compound, source, bond length [Å]
"CoI2 (CdX2 type, for Co-I)", lab-measured, 2.83
"SeCl3AlCl4 (short bond, one of three, for Se-Cl)", lab-measured, 2.07
"PtI3 (average, Pt(II) site, for Pt-I)", lab-measured, 2.618
"NaNH4SeO4(H2O)2 (II, Na(I)-O9', for Na-O, 148 K)", lab-measured, 2.3
"In5La4S13 (Pbam, Nd4In5S13 type, average in InS6 octahedra, for In-S)", lab-measured, 2.63
Zn (for Zn-Zn), lab-measured, 2.65
"Ni21Sn2P6 (Fm-3m, C6Cr23 type, for Ni-Sn)", lab-measured, 2.5729
"Sr1.9Eu0.1Si5N8 (Pmn21, shortest at Sr/Eu2 site, Sr/Eu2-N1, for Sr-N)", lab-measured, 2.617
"GeO2 (amorphous, for Ge-O)", lab-measured, 1.73
"Be3N2 (Ia-3, α, bixbyite, mean over 4 neighbours, for Be-N)", lab-measured, 1.74
HgTe (for Hg-Te), lab-measured, 2.798
"Cu(SeO2OH)2 (P21/c, shortest Cu-O, to O(2), for Cu-O)", lab-measured, 1.957